NdSe (Fm-3m, NaCl type (B1), for Nd-Se) | experimental | bond length 3 Å
Cu66Ti33 (amorphous, for Cu-Ti) | experimental | bond length 2.7 Å
Cs2MnCl4(H2O)2 (P-1, chlorine ligand, for Mn-Cl) | experimental | bond length 2.5 Å
LiNH2 (I-4, tetragonal, second of two inequivalent N-H bonds, for N-H, 298 K) | experimental | bond length 0.94 Å